composition & method & unit cell \\
\hline
CeCr2Al20 (Fd-3m, CeCr2Al20 type) & experiment & a = 14.44 Å \\
K4Pb6(PO4)4(SO4)2 (hexagonal) & experiment & a = 9.839 Å, c = 7.335 Å \\
Kr (Fm-3m, fcc, very low temperature) & experiment & a = 5.67 Å \\
Ir (fcc) & experiment & a = 3.84 Å \\
K2CrO4 (orthorhombic) & experiment & a = 5.88 Å, b = 10.3 Å \\
PbHo3Nb6Cl15O6 (powder, cubic) & experiment & a = 13.921 Å \\
LiMnBO3 (monoclinic) & experiment & a = 5.19 Å, b = 8.95 Å, c = 10.37 Å \\
DyBa2Cu3O7 (nominal O7) & experiment & b = 3.885 Å \\
PtSn (P63/mmc, NiAs type) & experiment & a = 4.1 Å, c = 5.42 Å \\
Sm6NiGe2S14 (hexagonal) & experiment & c = 5.744 Å \\
FeSi (P213, FeSi type) & experiment & a = 4.49 Å \\
K2Au2GeS4 (monoclinic) & experiment & a = 7.644 Å, b = 14.775 Å, c = 8.992 Å \\